By experiment, one obtains for La (α, 293 K) a density of 6.1453 g/cm³.